Consider Ag8GeS6, which has a band gap of 1.39 eV.

Consider Sm2Ti2S2O5, which has a band gap of 2.0 eV.

CuInS2's band gap is around 1.53 eV.

Sr2SnS3F2 is a wide-gap material. Its band gap is 3.06 eV.